Laboratory data

By experiment, one obtains for CoCr2O4 (Fd-3m, spinel) a unit cell of a = 8.319 Å.

By experiment, one obtains for Mn8O10Cl3 (cubic, approximate, at the tetragonal-cubic transition, 633 K) a unit cell of a = 13.12 Å.